Measured properties

Experiments find that GaN (film, band-edge PL peak, undoped thick layer, photoluminescence, 298 K) has a band gap of 3.42 eV.

Experiment gives SiC (P63mc, 4H, below 5 K) a band gap of 3.26 eV.

Experiment gives Si (crystalline) a band gap of 1.12 eV.

Experiments find that Cu2S (film, p-type copper sulfide layer, near-stoichiometric) has a band gap of 1.2 eV.

Experiments find that C (Fd-3m, diamond, low-temperature data where available) has a band gap of 5.49 eV.

Experiment gives CdTe (300 K) a band gap of 1.51 eV.

Experiments find that Fe2O3 (α, hematite, approximate value) has a band gap of 2.2 eV.

Experiment gives Al0.4Ga0.6Sb (cast ingot, p-type 8.6e17 to 2.8e18 cm-3, optical, 300 K) a band gap of 1.16 eV.